PbFe12O19 (uniaxial constant) | measured | magnetic anisotropy constant 0.22 MJ/m³
Y2.9La0.1Fe3.8Ga1.2O12 (film, cubic K1, epitaxial on (111) Gd3Ga5O12) | measured | magnetic anisotropy constant -4.7e-05 MJ/m³
Co0.199Ni0.801 (K1; composition converted from mass %, 293 K) | measured | magnetic anisotropy constant -0.0004 MJ/m³
Co0.81Cr0.19 (film, hcp, 100 nm c-axis textured sputtered film on Si) | measured | magnetic anisotropy constant 0.1335 MJ/m³
Co0.9Fe2.1O4 (spinel, aged at 150 C for 3 days, 298 K) | measured | magnetic anisotropy constant 0.29 MJ/m³
Co (hexagonal, 298 K) | measured | magnetic anisotropy constant 0.45 MJ/m³
Fe2O3 (film, γ, single-crystal (001) film) | measured | magnetic anisotropy constant -0.00464 MJ/m³